As measured, Ca3N2 is found to have a density of 2.67 g/cm³.